U3Bi4 (incongruent, peritectic) | experimental | melting point 1423 K